compound & method & superconducting temperature [K] \\
\hline
V3Ge0.1Si0.9 & experiment & 14 \\
Mo6S8 (hR15 (Mo6PbS8)) & experiment & 1.85 \\
V3Au (Pm-3n, A-15) & experiment & 2.87 \\
Bi2Sr2CaCu2O8 (Bi-2212, underdoped, hole doping 0.11) & experiment & 83 \\
TiC (Fm-3m, B1 (NaCl), maximum reported, may be off-stoichiometric) & experiment & 3.4 \\
TlBa2CaCu2O7 (Tl-1212) & experiment & 90 \\
Tl2Ba2Ca3Cu4O12 (nominal composition) & experiment & 119 \\
LuNi2B2C & experiment & 16 \\